## In (tetragonal)
Experimental results
Young's modulus: 10 GPa

## AlN
Experimental results
Young's modulus: 350 GPa

## Ni (commercially pure Nickel 200)
Experimental results
Young's modulus: 204 GPa

## C (Fd-3m, diamond)
Experimental results
Young's modulus: 1070 GPa